Measured properties

formula	Young's modulus (measured) [GPa]
NiTi (Pm-3m, B2 austenite)	75
Pt0.664Rh0.239Ru0.097 (298 K)	205